[measured] Ge (n-type, vacuum-cleaved surface, with Au, 300 K): Schottky barrier for electrons = 0.45 eV
[measured] Si (lightly doped n-type, with Mn): Schottky barrier for electrons = 0.49 eV